By experiment, one obtains for K2MoF8 (cubic) a unit cell of a = 10.01 Å.
By experiment, one obtains for TcP4 (r (orthorhombic), 298 K) a unit cell of a = 6.238 Å, b = 9.215 Å, c = 10.837 Å.
By experiment, one obtains for La2Mg3Zn3 (cubic cell, compound not confirmed by later study) a unit cell of a = 7.145 Å.
By experiment, one obtains for Hf6Ni8Be15 (Fm-3m, G phase, Mg6Cu16Si7 type) a unit cell of a = 10.99 Å.
Measurements on HoFe3H3.6 yield a unit cell of a = 5.316 Å, c = 26.39 Å.
Measurements on Cu0.75Zn0.25(OH)1.5Cl0.5 (CdI2 type) yield a unit cell of a = 3.21 Å, c = 5.78 Å.
By experiment, one obtains for CsUO2(NO3)3 (R-3c, hexagonal cell) a unit cell of a = 9.64 Å, c = 19.51 Å.
By experiment, one obtains for DyBO3 (P63/mmc, hexagonal pseudo-vaterite) a unit cell of a = 3.793 Å, c = 8.847 Å.
By experiment, one obtains for Al72Ni20Co8 (decagonal quasicrystal, rounded period along tenfold axis, along c) a unit cell of c = 4 Å.
By experiment, one obtains for CeHg3 (P63/mmc, Mg3Cd type) a unit cell of a = 6.76 Å, c = 4.941 Å.
By experiment, one obtains for FeAl2O4 (Fd-3m, spinel) a unit cell of a = 8.136 Å.
By experiment, one obtains for Na3AlH6 (α) a unit cell of a = 5.408 Å, b = 5.538 Å, c = 7.757 Å.
Measurements on Sc7Cl12B (R-3) yield a unit cell of a = 13.014 Å, c = 8.899 Å.
By experiment, one obtains for PbO (PbO type) a unit cell of a = 3.97 Å, c = 5 Å.
Measurements on In2Te3 (α, sphalerite) yield a unit cell of a = 6.158 Å.
By experiment, one obtains for Ag7GeS5I (cubic) a unit cell of a = 10.722 Å.
Measurements on KAlSi3O8 (sanidine) yield a unit cell of a = 8.603 Å, b = 13.023 Å, c = 7.181 Å.
Measurements on NiFe0.25Cr1.75O4 (polycrystal, spinel, 298 K) yield a unit cell of a = 8.317 Å.
Measurements on TiCo (A2, probably ordered as B2 type) yield a unit cell of a = 2.99 Å.
Measurements on NaZn(H2O)2BP2O8(H2O) (hexagonal) yield a unit cell of a = 9.462 Å.
By experiment, one obtains for Be3N2 (cubic) a unit cell of a = 8.146 Å.
By experiment, one obtains for GaP (F-43m, sphalerite) a unit cell of a = 5.436 Å.
Measurements on Na2NiZr(P2O7)2 (triclinic) yield a unit cell of a = 6.461 Å, b = 7.257 Å, c = 6.501 Å.
By experiment, one obtains for NaCl a unit cell of a = 5.629 Å.